formula, source, density [g/cm³]
"KHCO3 (kalicinite, monoclinic, specific gravity of mineral)", experimental, 2.17
Ba2Co2Fe12O22 (Y-type hexagonal ferrite), experimental, 5.4
CaNaBeSi2O6F (leucophanite), experimental, 2.948
Th2N3, experimental, 10.399